Laboratory data

La (highest-Tc crystalline phase) | measured | superconducting temperature 6 K
Nd1.86Ce0.14CuO4 (approximate Ce content) | measured | superconducting temperature 25 K